Reported measurements

- NaAlO2 (at 589 nm, middle principal value): refractive index (measured) 1.575
- NaPO3(H2O)2 (at 589 nm, triclinic, mean refractive index): refractive index (measured) 1.4
- Ag (film, at 700 nm): refractive index (measured) 0.08
- NH4Er(SO4)2(H2O)2 (at 589 nm, greatest principal value): refractive index (measured) 1.568
- ZnS (at 1060 nm, cubic, 298 K): refractive index (measured) 2.3
- Tl3AsS4 (at 1153 nm, along c): refractive index (measured) 2.626
- Ag (at 532 nm): refractive index (measured) 0.054
- NH4ClO4 (at 589 nm, orthorhombic, single value listed): refractive index (measured) 1.482
- Al2O3 (corundum, visible light, average over directions): refractive index (measured) 1.76
- K3Th(NO3)7 (at 589 nm, least principal value): refractive index (measured) 1.577
- KH2PO4 (typical value, in the basal plane): refractive index (measured) 1.507
- ThSiO4 (at 589 nm, thorite): refractive index (measured) 1.8
- Ca3Al2SO4F8(OH)2(H2O)2 (creedite, greatest principal value): refractive index (measured) 1.485
- Ta2O5 (film, at 300 nm): refractive index (measured) 2.5
- SrTiO3 (at 632.8 nm): refractive index (measured) 2.388
- Cs2ZnCl4 (at 589 nm, greatest principal value): refractive index (measured) 1.6